Experimental results

ZrB2 (film, boride layer grown by boriding the metal) was studied experimentally, and its Vickers hardness equals 2250 kgf/mm².

As measured, SiO2 ((1011) face, 10 um diagonal) is found to have a Vickers hardness of 1130 kgf/mm².

As measured, Mo0.923Re0.077 (polycrystal, recrystallized 1 h at 1590 K, swaged rod) is found to have a Vickers hardness of 179 kgf/mm².

Ta (polycrystal, 99.96% purity, vacuum-recrystallized) was studied experimentally, and its Vickers hardness equals 80 kgf/mm².

Ni (film, electrodeposited coating, typical value) was studied experimentally, and its Vickers hardness equals 250 kgf/mm².

Pd (soft state, 99.9% purity) was studied experimentally, and its Vickers hardness equals 40 kgf/mm².

As measured, Zr0.8Ho0.2O1.9 (Fm-3m, polycrystal, cubic fluorite, arc-melted, 50 g load, nominal composition) is found to have a Vickers hardness of 1500 kgf/mm².

As measured, Nb2C (load 0.05 kgf) is found to have a Vickers hardness of 2123 kgf/mm².

As measured, NiS (millerite, natural mineral, 100 g load, perpendicular to elongation) is found to have a Vickers hardness of 348 kgf/mm².

As measured, Ag (fcc) is found to have a Vickers hardness of 26 kgf/mm².

As measured, Zn (film, eta, HV0.05, layer in hot-dip galvanized coating on steel) is found to have a Vickers hardness of 50 kgf/mm².

TaC (Fm-3m, NaCl type) was studied experimentally, and its Vickers hardness equals 1800 kgf/mm².

As measured, Fe0.78Ni0.19Co0.03Sb1.71As0.26Te0.03 (seinäjokite) is found to have a Vickers hardness of 332 kgf/mm².

Al5.66Co18.87Cr18.87Fe18.87Mn18.87Ni18.87 (nominal composition) was studied experimentally, and its Vickers hardness equals 125 kgf/mm².

As measured, B2O3 (amorphous) is found to have a Vickers hardness of 205 kgf/mm².

As measured, SiO2 (amorphous, vitreous silica, fused quartz, load 400-1000 g) is found to have a Vickers hardness of 635 kgf/mm².

As measured, Ti5Si3 is found to have a Vickers hardness of 1500 kgf/mm².

ZrC was studied experimentally, and its Vickers hardness equals 3000 kgf/mm².

As measured, Pb (soft, 293 K) is found to have a Vickers hardness of 5 kgf/mm².

As measured, Mg85Y10Cu5 (amorphous, metallic glass ribbon) is found to have a Vickers hardness of 205 kgf/mm².

As measured, Mo2C (microhardness) is found to have a Vickers hardness of 1500 kgf/mm².

Mo0.8424Os0.1576 (411 K) was studied experimentally, and its Vickers hardness equals 486 kgf/mm².

Fe (α) was studied experimentally, and its Vickers hardness equals 80 kgf/mm².

Nb2N was studied experimentally, and its Vickers hardness equals 1720 kgf/mm².

As measured, TaC is found to have a Vickers hardness of 1550 kgf/mm².

As measured, Al13Fe4 (monoclinic, 0.25 N load) is found to have a Vickers hardness of 1070 kgf/mm².

As measured, WC is found to have a Vickers hardness of 2250 kgf/mm².

Ti (polycrystal, high-purity titanium, 0% Al) was studied experimentally, and its Vickers hardness equals 100 kgf/mm².

Cr3C2 was studied experimentally, and its Vickers hardness equals 1400 kgf/mm².

As measured, Al2SiO4F2 (topaz) is found to have a Vickers hardness of 1200 kgf/mm².

As measured, NbTaWMo (bcc) is found to have a Vickers hardness of 504.5 kgf/mm².

ZrN (film, ion-plated hard coating) was studied experimentally, and its Vickers hardness equals 2200 kgf/mm².